Task: give the experimental result for Zn (hexagonal, 298 K).
Answer: elastic constant C66 63.6 GPa

Q: What elastic constant C66 has been measured for Ba2Si2TiO8 (fresnoite, constant electric field, 298 K)?
A: 59 GPa.

Task: give the experimental result for Sn (white, 77 K).
Answer: elastic constant C66 27.81 GPa

Q: What elastic constant C66 has been measured for Sn (white, 198 K)?
A: 24.94 GPa.

Task: give the experimental result for AlN (P63mc, wurtzite).
Answer: elastic constant C66 131 GPa

Q: What elastic constant C66 has been measured for Na0.47Ca0.53Al1.53Si2.47O8 (plagioclase, twinned natural crystal, treated as monoclinic)?
A: 37 GPa.

Task: give the experimental result for Mg1.82Fe0.18SiO4 (olivine, 298 K).
Answer: elastic constant C66 78.1 GPa

Q: What elastic constant C66 has been measured for MnF2 (200 K)?
A: 74.42 GPa.

Q: What elastic constant C66 has been measured for Fe2SiO4 (fayalite, 360 K)?
A: 56.02 GPa.

Q: What elastic constant C66 has been measured for CaMoO4?
A: 45 GPa.

Task: give the experimental result for Ba2Si2TiO8 (fresnoite, 298 K).
Answer: elastic constant C66 69.4 GPa

Q: What elastic constant C66 has been measured for BaTiO3?
A: 113.1 GPa.

Q: What elastic constant C66 has been measured for Mn2SiO4 (700 K)?
A: 52.4 GPa.

Q: What elastic constant C66 has been measured for CaWO4 (tetragonal, 293 K)?
A: 44.9 GPa.

Q: What elastic constant C66 has been measured for MgSiO3 (protoenstatite, 298 K)?
A: 67 GPa.

Task: give the experimental result for FeGe2 (tetragonal, 293 K).
Answer: elastic constant C66 88.7 GPa

Task: give the experimental result for K2Pt(CN)4Br0.3(H2O)3 (zero sound, protonated, tetragonal, 90 K).
Answer: elastic constant C66 9.3 GPa

Task: give the experimental result for In.
Answer: elastic constant C66 12.1 GPa

Task: give the experimental result for La3Ga5.5Ta0.5O14 (langatate).
Answer: elastic constant C66 40.32 GPa

Task: give the experimental result for Ti (P63/mmc, hcp, 873 K).
Answer: elastic constant C66 16.6 GPa

Task: give the experimental result for Co2SiO4 (olivine, 298 K).
Answer: elastic constant C66 64.8 GPa

Q: What elastic constant C66 has been measured for BaTiO3 (tetragonal)?
A: 113 GPa.

Task: give the experimental result for HIO3 (α).
Answer: elastic constant C66 17.8 GPa

Q: What elastic constant C66 has been measured for TiO2 (rutile)?
A: 188.6 GPa.